Values from experiment

formula, source, formation enthalpy [kJ/mol]
TiN (Fm-3m), measured, -334